Table 2. Band gap of some solids
Material	Eg (eV)
BaTi4O9	3.7
BaGa2GeSe6	2.22